Laboratory data

formula, source, Seebeck coefficient [μV/K]
"Pr (polycrystal, negative peak near magnetic transition, 23 K)", measured, -8.7
Au (100 K), measured, 0.82
MoC (298 K), measured, -3.1
Zr (473 K), measured, 4.6